Measured properties

Measurements on SnO2 (P42/mnm, rutile, 0 K) yield a band gap of 3.7 eV.